Measured properties

NdFe12B6 (sample not single phase) | measured | Curie temperature 205 K
NiPdF6 (R-3, LiSbF6 type) | measured | Curie temperature 6 K
Cu0.9Zn0.3Fe1.8O4 (heated in air, slowly cooled) | measured | Curie temperature 573 K
La0.9K0.1MnO3 | measured | Curie temperature 283 K
Rh2MnGe (Fm-3m, L2_1) | measured | Curie temperature 450 K
Ho3Fe5O12 | measured | Curie temperature 567 K
Sc2FeRuRh4B2 (approximate) | measured | Curie temperature 350 K
La0.75Ca0.25MnO3 (approximate onset of ferromagnetism) | measured | Curie temperature 240 K
YFe11Ti | measured | Curie temperature 520 K
Er (P63/mmc, α, c.p.h., ferromagnetic-antiferromagnetic transition) | measured | Curie temperature 19 K
Ni2Mn1.36In0.64 (polycrystal, L21 austenite, austenite phase) | measured | Curie temperature 314 K
Co2VO4 | measured | Curie temperature 160 K
Y1.2Ce0.8Fe17 (R-3m, rhombohedral Th2Zn17 type) | measured | Curie temperature 253 K
LaCo2P2 (I4/mmm, ThCr2Si2 type) | measured | Curie temperature 103 K
BiMnO3 (monoclinic distorted perovskite) | measured | Curie temperature 110 K
ErCoAl | measured | Curie temperature 25 K
Mn0.97Cr0.03CoGe (P63/mmc, polycrystal, Ni2In type, annealed melt-spun ribbon, second-order transition, 0.1 T) | measured | Curie temperature 245 K
Ni0.944Cr0.056 | measured | Curie temperature 324 K
Tb (polycrystal, hcp, ferromagnetic-antiferromagnetic transition) | measured | Curie temperature 223 K
Ce2.1La0.9Al11 | measured | Curie temperature 3.7 K
La2NiMnO6 (slowly cooled) | measured | Curie temperature 300 K
EuS (zero applied field) | measured | Curie temperature 16.2 K
Ni2MnGa (approximate) | measured | Curie temperature 376 K
Fe3Ge (cubic) | measured | Curie temperature 755 K
TlNiF3 | measured | Curie temperature 150 K
La0.7Sr0.3MnO3 | measured | Curie temperature 338 K
UAsSe (P4/nmm, PbFCl type) | measured | Curie temperature 118 K
Fe3.2Pd96.8 | measured | Curie temperature 122 K
Pr (fcc, nonequilibrium cubic close-packed modification) | measured | Curie temperature 8.7 K
La0.99Bi0.01MnO3 | measured | Curie temperature 234 K
Mn0.89Cu0.11CoGe (P63/mmc, polycrystal, hexagonal Ni2In type, melt-spun ribbon, as-quenched) | measured | Curie temperature 242 K
SrRuO3 (GdFeO3 type, orthorhombic) | measured | Curie temperature 165 K